Laboratory data

composition	thermal conductivity (experimental) [W/(cm K)]
Si (600 K)	0.55